{"formula": "Cu (annealed, 293.15 K)", "source": "measured", "thermal conductivity [W/(m K)]": 387}
{"formula": "KCl (rocksalt, 300 K)", "source": "measured", "thermal conductivity [W/(m K)]": 6.7}
{"formula": "Ag (373 K)", "source": "measured", "thermal conductivity [W/(m K)]": 417}
{"formula": "MgAl2O4 (Fd-3m, spinel)", "source": "measured", "thermal conductivity [W/(m K)]": 12}
{"formula": "Al2O3 (ceramic, cutting-tool ceramic grade)", "source": "measured", "thermal conductivity [W/(m K)]": 29}
{"formula": "Nd2Zr2O7 (1073 K)", "source": "measured", "thermal conductivity [W/(m K)]": 1.25}
{"formula": "Hf (P63/mmc, hcp, 573 K)", "source": "measured", "thermal conductivity [W/(m K)]": 21}
{"formula": "Nb", "source": "measured", "thermal conductivity [W/(m K)]": 52.7}
{"formula": "KCl (typical, depends on purity and specimen size, 0.6 K)", "source": "measured", "thermal conductivity [W/(m K)]": 5}
{"formula": "As (along c, 300 K)", "source": "measured", "thermal conductivity [W/(m K)]": 29}
{"formula": "Al2O3 (ceramic, 99.6% alumina, grain size below 1.0 um, 293 K)", "source": "measured", "thermal conductivity [W/(m K)]": 35}
{"formula": "Be (80 K)", "source": "measured", "thermal conductivity [W/(m K)]": 1693}